Laboratory data

compound & method & unit cell \\
\hline
ErFe2H3.9 (powder) & experiment & a = 7.828 Å \\
Li2FeSiO4 (P21/n) & experiment & a = 8.23 Å, b = 5.02 Å, c = 8.23 Å \\
TlBiSe2 (R-3m, rhombohedral) & experiment & a = 4.24 Å, c = 22.33 Å \\
Mg2Th (P63/mmc, C36, phase stable below 700 C) & experiment & a = 6.098 Å, c = 19.68 Å \\
TaS2 (P63/mmc, 2H) & experiment & a = 3.34 Å \\
TbCrB4 (298 K) & experiment & b = 11.51 Å, c = 3.463 Å \\
Cu0.54Sc1.02Sn1.1S4 (cubic) & experiment & a = 10.418 Å \\
C60 (Fm-3m, fcc) & experiment & a = 14.161 Å \\
PbZr0.6Ti0.4O3 (film, pseudo-cubic perovskite, pseudo-cubic cell, sol-gel film on Pt-coated Si) & experiment & a = 4.066 Å \\
Co5Zn21 (gamma-brass type) & experiment & a = 8.9 Å \\
NdP (Fm-3m, NaCl type (B1)) & experiment & a = 5.83 Å \\
Sn2SI2 (α, monoclinic) & experiment & a = 14.305 Å, b = 17.281 Å, c = 4.435 Å \\